[experimental] KAlSi3O8 (orthoclase, natural mineral, second of two data sets): elastic constant C55 = 18.5 GPa
[experimental] NaMgF3 (perovskite, 298 K): elastic constant C55 = 45 GPa
[experimental] Mg1.86Fe0.14SiO4 (olivine, 298 K): elastic constant C55 = 78.1 GPa
[experimental] Fe2SiO4 (fayalite, 300 K): elastic constant C55 = 46.5 GPa